Values from experiment

| compound | hyperfine field [T], measured |
|---|---|
| Co50Fe40Ni10 (powder, bcc, mean of field distribution, as mechanically alloyed, for Fe) | 32.03 |
| Fe (dilute Ir impurity in Fe host, below 0.1 at.% Os, for Ir) | 148.1 |
| Au0.95Mn0.05 (solid solution, Au site with no Mn nearest neighbour, for Au) | 12.7 |
| Fe0.72Pt0.28 (Pm-3m, ordered L1_2, for Fe, 5 K) | 34.2 |
| Mg0.75Mn0.5Fe1.75O4 (first of two superimposed spectra, for Fe, 293 K) | 45 |
| BaCrFe11O19 (P63/mmc, magnetoplumbite, 2a site, for Fe, 298 K) | 50 |
| Fe80B20 (amorphous, average of distribution, metglass ribbon, for Fe, 300 K) | 25 |
| CoGa1.7Fe0.3O4 (Fd-3m, spinel, A site, mean, zero applied field, low temperature, for Fe) | 46.8 |
| NaFeF4 (crystalline, for Fe) | 56.2 |
| Fe3Al0.5Si0.5 (Fe with 4 Fe nearest neighbours (A,C site), for Fe, 298 K) | 20.73 |
| Zr(Fe0.8V0.2)2H3.2 (peak of hyperfine field distribution, for Fe) | 24 |
| Fe3O4 (spinel, octahedral Fe2.5+, 15% component, for Fe, 310 K) | 44.6 |
| Fe3O4 (magnetite, inverse spinel, tetrahedral A site, for Fe, 298 K) | 48.8 |
| Fe (dilute impurity in iron host, for Yb) | 125 |
| Y2Fe14B (4c site, for Fe, 298 K) | 26.8 |
| Gd5Sn3 (for Sn) | 28 |
| Fe2O3 (hematite, saturation field, antiferromagnetic state, for Fe, 4.2 K) | 54.2 |
| FeN0.27 (film, ε, Fe site with 1 N neighbour; average composition, for Fe, 298 K) | 28.5 |
| Fe (dilute impurity in iron host, for Hg) | 84 |
| Fe3O4 (one of two Fe sites, higher isomer shift, for Fe, 300 K) | 46 |
| FeF2 (antiferromagnetic state, for Fe, 0 K) | 34 |
| BaFe10.5Mn1.5O19 (powder, hexaferrite, 2b site, for Fe, 300 K) | 40 |
| Gd3Fe62B14 (subspectrum Fe3, site not assigned, multiphase sample, for Fe, 300 K) | 17.5 |
| La2Co14B (16k2 site, for Co, along c, 4.2 K) | 16.12 |